Reported measurements

composition & method & core-level binding energy [eV] \\
\hline
Li2CO3 (C 1s of carbonate, C 1s reference 285 eV, for C) & experiment & 289.9 \\
RbUO2(NO3)3 (4f7/2, for U) & experiment & 384.7 \\
Mo (3d3/2, substrate under CuInSe2 layer, for Mo) & experiment & 231 \\
VOPO4(H2O)2 (V 2p3/2, V5+, before discharge, for V) & experiment & 518 \\
PbS (Fm-3m, galena, S 2p, untreated surface, for S) & experiment & 160.9 \\
Zr0.65Ti0.35O2 (amorphous, film, 3d3/2, for Zr) & experiment & 184.5 \\
In (3d5/2, for In) & experiment & 443 \\
Y2O3 (Y 3d5/2, for Y) & experiment & 156.7 \\
BeO (Be 1s, for Be) & experiment & 113 \\
Eu2(SO4)3(H2O)8 (3d5/2, relative to vacuum level, for Eu) & experiment & 1141.8 \\
Pd (3p1/2, for Pd) & experiment & 560 \\
(NH4)2MoS4 (3d5/2, referenced to C 1s = 284.3 eV, for Mo) & experiment & 228.4 \\
Ge (3d5/2, from valence band top, for Ge) & experiment & 29.2 \\
Li1.27Cr0.2Mn0.53O2 (R-3m, powder, layered hexagonal, 2p1/2, Mn4+, for Mn) & experiment & 653.37 \\
Pb0.98Ga0.02Te (Ga 2p1/2, Ga3+ component, for Ga) & experiment & 1144.5 \\
Na2SO4 (1s, for Na) & experiment & 1071.2 \\